Values from experiment

Experiments find that Fe (Im-3m, A2 (bcc), to A3 (hcp), 298 K) has a transition pressure of 130 kbar.